## AlSr2Ca4Cu5O13 (tetragonal)
Measured results
unit cell: a = 3.845 Å, c = 20.87 Å

## CaAl2Si4O12(H2O)4 (laumontite, monoclinic, I-centred cell)
Measured results
unit cell: a = 13.85 Å, b = 13.12 Å, c = 7.52 Å

## Al(NO3)3(H2O)9 (monoclinic)
Measured results
unit cell: a = 13.847 Å, b = 9.617 Å, c = 10.908 Å

## Ca4Mn6(AsO4)4(OH)8(H2O)18 (wallkilldellite, hexagonal)
Measured results
unit cell: a = 6.506 Å, c = 23.49 Å

## Ba8CoRh6O21 (hexagonal axes, commensurate composite structure)
Measured results
unit cell: a = 10.043 Å

## Ag5Zn8 (I-43m, D8_2)
Measured results
unit cell: a = 9.351 Å

## Al0.3Ga0.7As
Measured results
unit cell: a = 5.66 Å

## NbN (hexagonal, MoC type)
Measured results
unit cell: a = 2.956 Å, c = 11.274 Å

## V70.1Cr4.9Si25 (Pm-3n, Cr3Si type)
Measured results
unit cell: a = 4.709 Å

## Ni5P2 (powder, LT, Ni5P2 type, 298 K)
Measured results
unit cell: a = 6.612 Å

## Ni5P4 (P63mc, hP36)
Measured results
unit cell: a = 6.789 Å, c = 10.986 Å

## K4Sn2Se6 (triclinic)
Measured results
unit cell: a = 8.625 Å

## BaTiO3 (Pm-3m, cubic perovskite, 1645 K)
Measured results
unit cell: a = 4.07 Å

## Pd7P3 (hexagonal axes, phase at 736 C)
Measured results
unit cell: a = 11.952 Å, c = 7.037 Å

## FeBO3 (R-3c, calcite structure)
Measured results
unit cell: a = 4.626 Å, c = 14.496 Å

## V4AlC3 (P63/mmc)
Measured results
unit cell: a = 2.93 Å, c = 22.74 Å